In the laboratory, MoSe2 (monolayer, on bilayer graphene or graphite substrate) shows an exciton binding energy of 0.55 eV.
In the laboratory, KF (Frenkel exciton, gap minus lowest exciton energy) shows an exciton binding energy of 0.9 eV.
According to lab measurements, LiF (exciton Rydberg, Wannier model) has an exciton binding energy of 1.6 eV.
According to lab measurements, ZnSe (F-43m, zincblende, A exciton, low temperature) has an exciton binding energy of 0.019 eV.
According to lab measurements, MoS2 (monolayer, A exciton 1s, highest of reported values, varies with sample and method) has an exciton binding energy of 0.44 eV.
According to lab measurements, Xe (solid, Frenkel exciton, gap minus lowest exciton energy) has an exciton binding energy of 1 eV.
In the laboratory, ZnS (cubic, approximate, thermal dissociation energy of free exciton) shows an exciton binding energy of 0.04 eV.
In the laboratory, BN (film, hexagonal, approximate, 298 K) shows an exciton binding energy of 0.73 eV.